Experiments find that Mg3Si2O5(OH)4 (clinochrysotile 2Mc1) has a unit cell of a = 5.34 Å, b = 9.25 Å, c = 14.65 Å. Experiment gives Al8C3N4 (21R) a unit cell of a = 3.211 Å, c = 55.08 Å. Experiment gives Tl2Ba2Ca2Cu3O10 (I4/mmm, tetragonal I4/mmm) a unit cell of a = 3.9 Å, c = 35.7 Å. Experiments find that Cu2P4O12(H2O)8 has a unit cell of a = 8.526 Å, b = 7.058 Å, c = 7.155 Å. Experiments find that U (orthorhombic, 298 K) has a unit cell of a = 2.85 Å, b = 5.87 Å, c = 4.95 Å. Experiments find that NbOI2 (monoclinic) has a unit cell of a = 15.08 Å, b = 3.92 Å, c = 7.48 Å. Experiments find that C (fcc fullerene) has a unit cell of a = 14.15 Å. Experiments find that MgSiO3 (orthorhombic perovskite) has a unit cell of a = 4.775 Å, b = 4.929 Å, c = 6.897 Å. Experiment gives UBi2 (P4/nmm, Cu2Sb type) a unit cell of a = 4.454 Å, c = 8.926 Å. Experiment gives AlN (P63mc, wurtzite (B4)) a unit cell of a = 3.12 Å, c = 4.99 Å. Experiments find that Ga2Te3 (F-43m, disordered-vacancy zincblende type) has a unit cell of a = 5.874 Å. Experiment gives Cr2S3 (trigonal) a unit cell of a = 5.94 Å, c = 16.79 Å.